Values from experiment

compound, source, formation enthalpy [kJ/mol]
CsNO3 (hexagonal), measured, -495
LaNi5 (CaCu5 type), measured, -158.9
"MnAs (NiAs type, 298 K)", measured, -57.7
MoO3, measured, -753.6